Measured properties

- InAs (recommended mean value): linear thermal expansion coefficient (measured) 5.2 10⁻⁶/K